Values from experiment

In the laboratory, Au (solid at the melting point) shows a thermal conductivity of 247 W/(m K).
According to lab measurements, Ag6.5Sb6.5Ge37Te50 (750 K) has a thermal conductivity of 1.8 W/(m K).
In the laboratory, Mg (173 K) shows a thermal conductivity of 160 W/(m K).
According to lab measurements, CoSi (293 K) has a thermal conductivity of 14.32 W/(m K).
In the laboratory, C (graphite, bulk, in the basal plane) shows a thermal conductivity of 2000 W/(m K).
According to lab measurements, TiN (Fm-3m, B1, composition about TiN0.97, 298 K) has a thermal conductivity of 19.3 W/(m K).
In the laboratory, Hf (273 K) shows a thermal conductivity of 23.3 W/(m K).
According to lab measurements, GeTe has a thermal conductivity of 5.9 W/(m K).